Values from experiment

In the laboratory, TiC0.80 (Fm-3m, NaCl structure, minimum over indenter orientations and crystal faces) shows a Knoop hardness of 20 GPa.

According to lab measurements, Y2O3 has a Knoop hardness of 7.2 GPa.

According to lab measurements, PtCo (disordered) has a Knoop hardness of 3 GPa.

According to lab measurements, Al2O3 (corundum, 100 g load) has a Knoop hardness of 20 GPa.

In the laboratory, C (Fd-3m, (001) face, diamond, Type I, along [110]) shows a Knoop hardness of 81 GPa.

According to lab measurements, C (Fd-3m, diamond) has a Knoop hardness of 100 GPa.

In the laboratory, MgAl2O4 (298 K) shows a Knoop hardness of 14 GPa.

In the laboratory, SiC (ceramic, 2.2 wt% Al4C3 additive, hot pressed 2100 C, mixed polytypes) shows a Knoop hardness of 20 GPa.

In the laboratory, Ca5(PO4)3F (apatite) shows a Knoop hardness of 4 GPa.

In the laboratory, C (Fd-3m, diamond) shows a Knoop hardness of 70 GPa.

In the laboratory, SiC (ceramic, hot-pressed, 137.3 N load, single indentation with less cracking) shows a Knoop hardness of 18 GPa.

In the laboratory, Si3N4 shows a Knoop hardness of 34 GPa.

According to lab measurements, VC has a Knoop hardness of 27 GPa.

According to lab measurements, Si3N4 (hexagonal) has a Knoop hardness of 20 GPa.

In the laboratory, SiC (P63mc, (0001) face, 6H) shows a Knoop hardness of 29 GPa.

In the laboratory, MgO (Fm-3m, (001) face, rocksalt, along [100], 298 K) shows a Knoop hardness of 4.4 GPa.

In the laboratory, SiC (ceramic, 300 g load, mixed 4H/6H, powder with 1.69 wt% O) shows a Knoop hardness of 24 GPa.

In the laboratory, SiC (100 g load, average) shows a Knoop hardness of 24 GPa.

In the laboratory, Al2SiO4F2 (topaz) shows a Knoop hardness of 13 GPa.

In the laboratory, MgO (polycrystal, minimum versus grain size, 12 um grains, 0.1 kg load, 298 K) shows a Knoop hardness of 9.8 GPa.

In the laboratory, Si3N4 (ceramic, microhardness, monolithic ceramic) shows a Knoop hardness of 13 GPa.

In the laboratory, Al23O27N5 (ceramic, load 9.81 N) shows a Knoop hardness of 14 GPa.

In the laboratory, SiC ((0001) face, α, 100 g load) shows a Knoop hardness of 29 GPa.

In the laboratory, GaAs (F-43m, film, zincblende, Ge-doped p-type epitaxial) shows a Knoop hardness of 6 GPa.

According to lab measurements, C (Fd-3m, diamond) has a Knoop hardness of 63 GPa.